[experimental] SiO2 (β-quartz, high-temperature form, from specific gravity): density = 2.53 g/cm³
[experimental] Ti5Si3 (hexagonal, printed as specific gravity): density = 4.31 g/cm³
[experimental] RbAl(SeO4)2(H2O)12 (alum, 298 K): density = 2.113 g/cm³
[experimental] AgAuTe4 (P2/c, sylvanite, calculated from lattice constants): density = 8.17 g/cm³
[experimental] Ag0.85Cd0.15: density = 10.1 g/cm³
[experimental] Sr2SnSe5 (orthorhombic): density = 5.297 g/cm³
[experimental] InP (300 K): density = 4.79 g/cm³
[experimental] NiCl2(H2O)2 (C2/m): density = 2.622 g/cm³
[experimental] Cu2ZnSiSe4 (orthorhombic wurtz-stannite, observed): density = 5.22 g/cm³
[experimental] UV2O8 (Pnma, orthorhombic, experimental density): density = 4.43 g/cm³
[experimental] Cu (polycrystal, cold-rolled): density = 8.9 g/cm³
[experimental] Hg3S2SiF6 (α, orthorhombic, calculated from lattice parameters): density = 6.607 g/cm³
[experimental] TiC (NaCl type): density = 4.94 g/cm³
[experimental] Ca3Fe2Si3O12 (Ia-3d, andradite garnet, natural mineral): density = 3.85 g/cm³
[experimental] PbMoO4 (tetragonal 4/m): density = 6.95 g/cm³
[experimental] Cs (Im-3m, bcc, given as specific gravity, 273 K): density = 1.903 g/cm³
[experimental] MgAl2O4 (Fd-3m, spinel, at STP): density = 3.583 g/cm³
[experimental] Y3Al5O12 (garnet, about 1% Nd-doped): density = 4.56 g/cm³
[experimental] U (298 K): density = 18.97 g/cm³
[experimental] Ba(MnO4)2 (Fddd): density = 3.77 g/cm³
[experimental] Fe2O3 (R-3c, hematite): density = 5.27 g/cm³
[experimental] K2WO4(H2O)2 (298 K): density = 3.1 g/cm³
[experimental] Be (P63/mmc, α, hcp (A3), 293 K): density = 1.846 g/cm³
[experimental] Pt (average of listed range, 298 K): density = 21.37 g/cm³